Values from experiment

Experiments find that Mg3(AsO4)2(H2O)8 (at 589 nm, hörnesite, monoclinic, greatest principal value) has a refractive index of 1.6.

Experiments find that Al2O3 (film, at 550 nm, reactive low-voltage ion plated, unheated substrate) has a refractive index of 1.7.

Experiment gives CdTe (F-43m, at 1300 nm, zincblende) a refractive index of 2.8.

Experiment gives MgAl2O4 (Fd-3m, at 589 nm, spinel) a refractive index of 1.7.

Experiments find that Pt(NH3)2Br2 (isomer with NH3 trans to NH3, middle principal value) has a refractive index of 1.8.

Experiments find that ZnCl2 has a refractive index of 1.7.

Experiments find that MgCl2 (at 589 nm) has a refractive index of 1.7.

Experiment gives UO2SO4(H2O)3 (Pnma, greatest principal value) a refractive index of 1.6.